Values from experiment

According to lab measurements, HfC (Fm-3m, B1) has a resistivity of 37 μΩ cm. According to lab measurements, Cd (295 K) has a resistivity of 7.2 μΩ cm. In the laboratory, Fe0.737Si0.164Al0.099 (9.5 wt% Si, 5.5 wt% Al, Sendust) shows a resistivity of 80 μΩ cm. In the laboratory, Pr (α, dhcp, 298 K) shows a resistivity of 70 μΩ cm. In the laboratory, Th (293 K) shows a resistivity of 14 μΩ cm. According to lab measurements, Ca (ideal, residual resistivity subtracted, 295 K) has a resistivity of 3.35 μΩ cm. In the laboratory, Re (293 K) shows a resistivity of 21.1 μΩ cm. According to lab measurements, Cu (773 K) has a resistivity of 5 μΩ cm. According to lab measurements, Nd has a resistivity of 66.7 μΩ cm. According to lab measurements, TiSi2 has a resistivity of 15 μΩ cm. According to lab measurements, Rh (273 K) has a resistivity of 4.39 μΩ cm. According to lab measurements, ZrC (face-centred cubic) has a resistivity of 75 μΩ cm. In the laboratory, CoCrFeNi shows a resistivity of 118 μΩ cm. In the laboratory, Cu0.9513Zn0.0487 (350 K) shows a resistivity of 3.33 μΩ cm. According to lab measurements, Cu (770 K) has a resistivity of 4.6 μΩ cm. According to lab measurements, Pb has a resistivity of 21.6 μΩ cm. In the laboratory, Zn (78.2 K) shows a resistivity of 1.04 μΩ cm. In the laboratory, Li0.262Cd0.738 (printed value is electrical conductivity, 573 K) shows a resistivity of 20.4 μΩ cm. In the laboratory, Ta3Al shows a resistivity of 489 μΩ cm. In the laboratory, Ni5Si2 (293 K) shows a resistivity of 149.5 μΩ cm. In the laboratory, Ag (printed as conductivity, 293 K) shows a resistivity of 1.67 μΩ cm. In the laboratory, Mg (hcp, 293 K) shows a resistivity of 4.39 μΩ cm. In the laboratory, Fe0.011Ni0.989 (1 wt% Fe, 273 K) shows a resistivity of 7.17 μΩ cm. In the laboratory, Pu (polycrystal, 573.2 K) shows a resistivity of 109 μΩ cm. In the laboratory, Au0.265Pd0.735 (40 wt% Au, 300 K) shows a resistivity of 25.42 μΩ cm. In the laboratory, Os (P63/mmc, hcp, 273 K) shows a resistivity of 9.4 μΩ cm. In the laboratory, Mn (cubic) shows a resistivity of 143 μΩ cm. According to lab measurements, W (Im-3m, bcc, 298 K) has a resistivity of 5.6 μΩ cm. In the laboratory, PrB6 (powder, 298 K) shows a resistivity of 24 μΩ cm. According to lab measurements, Cu (copper winding wire, 293 K) has a resistivity of 1.72 μΩ cm. In the laboratory, Bi (α, 293 K) shows a resistivity of 116 μΩ cm. In the laboratory, Au0.9858Ge0.0142 (dilute alloy, 0.53 mass% Ge) shows a resistivity of 9.174 μΩ cm.